Laboratory data

Experiments find that CrSi2 (298 K) has a formation enthalpy of -77.3 kJ/mol.

Experiment gives Rh2O3 (298 K) a formation enthalpy of -382.39 kJ/mol.

Experiment gives MnSO4 (298 K) a formation enthalpy of -1065.8 kJ/mol.

Experiments find that Fe2ZnO4 (cubic) has a formation enthalpy of -1171 kJ/mol.

Experiment gives PCl5 (tetragonal, 298 K) a formation enthalpy of -443.5 kJ/mol.

Experiment gives KClO4 (orthorhombic, 298 K) a formation enthalpy of -433.5 kJ/mol.

Experiment gives ZnS (F-43m, sphalerite, 298 K) a formation enthalpy of -208.2 kJ/mol.

Experiments find that ScO(OH) (298 K) has a formation enthalpy of -1093.3 kJ/mol.

Experiments find that Re2O7 (298 K) has a formation enthalpy of -1245 kJ/mol.

Experiments find that LiCl (298 K) has a formation enthalpy of -405.4 kJ/mol.

Experiments find that TlOH (298 K) has a formation enthalpy of -238.9 kJ/mol.

Experiment gives Na2W4O13 (298 K) a formation enthalpy of -4157.6 kJ/mol.

Experiment gives SiO2 (cristobalite, 298 K) a formation enthalpy of -909.5 kJ/mol.

Experiment gives Zr0.33H0.67 a formation enthalpy of -55 kJ/mol.

Experiments find that Ca5Si6O17(H2O)5 (298 K) has a formation enthalpy of -10392 kJ/mol.

Experiment gives P4O10 (amorphous, glass, 298 K) a formation enthalpy of -3084 kJ/mol.

Experiment gives CsCl (α, 298.15 K) a formation enthalpy of -442.83 kJ/mol.

Experiment gives Na2O (298 K) a formation enthalpy of -425 kJ/mol.

Experiment gives PuF3 (298.15 K) a formation enthalpy of -1586.7 kJ/mol.

Experiment gives Cu2O (298 K) a formation enthalpy of -170.7 kJ/mol.

Experiments find that BiBr3 (298 K) has a formation enthalpy of -271.96 kJ/mol.

Experiment gives TiCl3 (298.15 K) a formation enthalpy of -721.7 kJ/mol.

Experiment gives AlO(OH) (γ, orthorhombic, 298.15 K) a formation enthalpy of -988 kJ/mol.

Experiment gives NiP3 (Im-3, CoAs3 type, from red phosphorus) a formation enthalpy of -138 kJ/mol.